Reported measurements

compound, source, work function [eV]
"InP ((110) face, n-type surface)", lab-measured, 4.45
"Au (Fm-3m, (111) face, fcc)", lab-measured, 5.3
Ir (thermionic), lab-measured, 5.27
EuB6 (298 K), lab-measured, 4.89